By experiment, one obtains for Ta0.335Nb0.335Hf0.11Sc0.074Mo0.036Ti0.11 (Im-3m, bcc) a superconducting temperature of 6.6 K.
Measurements on Nb3Ge (Pm-3n, A15, onset, CVD, unirradiated, about 76 at% Nb) yield a superconducting temperature of 20 K.
Measurements on Sc0.217Zr0.217Nb0.217Rh0.175Pd0.175 (Pm-3m, CsCl-type) yield a superconducting temperature of 9.3 K.
Measurements on Ca0.4Nd0.6FeAsF yield a superconducting temperature of 56 K.
Measurements on NbN (half of normal resistance lost) yield a superconducting temperature of 15 K.
By experiment, one obtains for Tb1.2Mo6S8 (rhombohedral) a superconducting temperature of 2 K.
By experiment, one obtains for Tl0.6Pb0.2Bi0.2Sr1.8Ba0.2Ca2Cu3O9 (P4/mmm, ceramic, Tl-1223, zero resistance, annealed at 860 °C in O2) a superconducting temperature of 122 K.
By experiment, one obtains for Yb1.2Mo6Se8 (R-3, Chevrel) a superconducting temperature of 5.8 K.
Measurements on CoBi (synthesized at about 40,000 atm) yield a superconducting temperature of 0.5 K.
Measurements on Ir0.1Zr0.9 (A3) yield a superconducting temperature of 5.5 K.
By experiment, one obtains for Mg1.14Mo6.6S8 (hR15 (Mo6PbS8 type)) a superconducting temperature of 3.5 K.
By experiment, one obtains for Tl2Ba2Ca2Cu3O10 (Tl-2223, maximum observed in class) a superconducting temperature of 122 K.
By experiment, one obtains for NbN0.75C0.25 a superconducting temperature of 18 K.
By experiment, one obtains for Ir0.5Os0.5Y (P63/mmc, C14) a superconducting temperature of 2.4 K.
Measurements on TlBa2Ca2Cu3O9 (Tl-1223) yield a superconducting temperature of 117 K.
By experiment, one obtains for Tl2Ba2CuO6 (Tl-2201, tetragonal) a superconducting temperature of 80 K.
By experiment, one obtains for FeSe (monolayer, single layer on SrTiO3, interface-enhanced) a superconducting temperature of 65 K.
By experiment, one obtains for CeIrIn5 (P4/mmm, HoCoGa5 type) a superconducting temperature of 0.4 K.
Measurements on LaMo6Se8 (Chevrel phase) yield a superconducting temperature of 11 K.
By experiment, one obtains for NbN0.65C0.35 a superconducting temperature of 18 K.
Measurements on PtSn (B8_1) yield a superconducting temperature of 0.37 K.
Measurements on HgBa2CaCu2O6 (Hg-1212) yield a superconducting temperature of 127 K.
Measurements on NbN (representative value, depends on fabrication) yield a superconducting temperature of 16 K.
By experiment, one obtains for Ba0.6K0.4BiO3 (cubic, approximate, optimal doping) a superconducting temperature of 30 K.